Laboratory data

According to lab measurements, RbMnCl3(H2O)2 (α) has a unit cell of a = 9.005 Å, b = 7.055 Å, c = 11.34 Å.
According to lab measurements, Ni0.599P0.017Sn0.384 (P63/mmc, Ni3Sn2 HT, InNi2 type, composition from microprobe) has a unit cell of a = 4.079 Å, c = 5.165 Å.
In the laboratory, BaC2 (Fm-3m, cubic high-temperature, high-temperature phase) shows a unit cell of a = 6.56 Å.
In the laboratory, Ta2Mn4O9 (P-3c1, Nb2Mn4O9 type) shows a unit cell of a = 5.337 Å, c = 14.333 Å.
In the laboratory, La0.6Sr0.4FeO2.992 (powder, rhombohedral, unquenched, hexagonal axes, 298 K) shows a unit cell of a = 5.528 Å, c = 13.44 Å.
In the laboratory, FeAsS (arsenopyrite, natural crystal, slightly As-rich) shows a unit cell of a = 5.742 Å.
In the laboratory, Mo2FeB2 (tetragonal) shows a unit cell of a = 5.782 Å.
In the laboratory, Tb (P63/mmc, hcp, along c) shows a unit cell of c = 5.697 Å.
According to lab measurements, FeAl2(PO4)2(OH)3(H2O)7 (sigloite) has a unit cell of b = 10.419 Å.
According to lab measurements, Ni2Lu (Fd-3m, C15 Cu2Mg type) has a unit cell of a = 7.083 Å.
In the laboratory, CuGd3GeS7 (hexagonal) shows a unit cell of c = 5.77 Å.
According to lab measurements, ZrS (P4/nmm, tetragonal) has a unit cell of a = 3.55 Å, c = 6.31 Å.
According to lab measurements, Yb (P63/mmc, γ (hcp), low-temperature phase, stable below 270 K) has a unit cell of a = 3.88 Å, c = 6.386 Å.
According to lab measurements, Cu5FeS4 (P-421c, low-bornite, tetragonal, 298 K) has a unit cell of a = 10.94 Å, c = 21.88 Å.
In the laboratory, ZnAl2Te4 (I-4) shows a unit cell of c = 12 Å.
According to lab measurements, FeHf2 (Fd-3m, Ti2Ni type, 298 K) has a unit cell of a = 12.04 Å.
In the laboratory, Bi2O3 (ω) shows a unit cell of a = 7.269 Å, b = 8.639 Å.
In the laboratory, BiCrO3 (perovskite, triclinic perovskite pseudocell, 300 K) shows a unit cell of a = 3.906 Å, b = 3.87 Å, c = 3.906 Å.
According to lab measurements, Ag3Tl21.5PbAs41.5Sb63S170 (vallouiseite, triclinic) has a unit cell of a = 8.649 Å, b = 28.073 Å, c = 30.332 Å.
According to lab measurements, LiNi0.8Co0.1Mn0.1O2 (R-3m, powder, α-NaFeO2 type, 110% Li added in synthesis, trace Li2CO3) has a unit cell of a = 2.865 Å, c = 14.182 Å.
According to lab measurements, BaLaInO4 (monolayer Ruddlesden-Popper perovskite) has a unit cell of a = 12.932 Å, b = 5.906 Å, c = 5.894 Å.
According to lab measurements, Cu3B7O13I (F-43c, cubic boracite) has a unit cell of a = 12.02 Å.
According to lab measurements, ScP (Fm-3m, powder, NaCl type) has a unit cell of a = 5.313 Å.
In the laboratory, Fe2.571Cr0.481Al0.474Si0.474 (Fm-3m, powder, DO3, 298 K) shows a unit cell of a = 5.72 Å.